{"formula": "GaAs (n-type, NH4OH:H2O2:H2O etched (residual oxide 8-10 A), contact annealed at 350 C, with Ni)", "source": "lab-measured", "Schottky barrier for electrons [eV]": 0.83}
{"formula": "Si (n-type, approximate, with W, 300 K)", "source": "lab-measured", "Schottky barrier for electrons [eV]": 0.67}
{"formula": "SiC (P63mc, (0001) face, 4H, n-type, Ni annealed at 700 C, with Ni2Si)", "source": "lab-measured", "Schottky barrier for electrons [eV]": 1.6}
{"formula": "GaP (n-type, with Au)", "source": "lab-measured", "Schottky barrier for electrons [eV]": 1.28}
{"formula": "SiC (4H, n-type epitaxial drift layer, with Ti)", "source": "lab-measured", "Schottky barrier for electrons [eV]": 1.1}
{"formula": "Si (n-type Si, contact is silicide formed by reaction of the metal, with Y)", "source": "lab-measured", "Schottky barrier for electrons [eV]": 0.39}
{"formula": "SiC (P63mc, 4H, few-layer graphene contact, exfoliated, with C)", "source": "lab-measured", "Schottky barrier for electrons [eV]": 0.85}
{"formula": "Si (n-type, highest reported value, with Pb, 300 K)", "source": "lab-measured", "Schottky barrier for electrons [eV]": 0.79}
{"formula": "Si (with ErSi2)", "source": "lab-measured", "Schottky barrier for electrons [eV]": 0.4}
{"formula": "Si ((100) face, n-type, approximate value, with PtSi)", "source": "lab-measured", "Schottky barrier for electrons [eV]": 0.9}
{"formula": "SiC (6H, 300 K value of linear temperature fit, with Ni, 300 K)", "source": "lab-measured", "Schottky barrier for electrons [eV]": 1}
{"formula": "Si ((111) face, n-type, CH3-terminated surface, liquid Hg contact, with Hg)", "source": "lab-measured", "Schottky barrier for electrons [eV]": 0.91}
{"formula": "GaAs (with Mo)", "source": "lab-measured", "Schottky barrier for electrons [eV]": 0.68}
{"formula": "GaAs ((100) face, MBE (4x6) or c(8x2) surface, with Al)", "source": "lab-measured", "Schottky barrier for electrons [eV]": 0.804}
{"formula": "GaAs (n-type, electrodeposited contact on anodically etched surface, with Au)", "source": "lab-measured", "Schottky barrier for electrons [eV]": 0.88}
{"formula": "SiO2 (amorphous, film, with Mg)", "source": "lab-measured", "Schottky barrier for electrons [eV]": 2.3}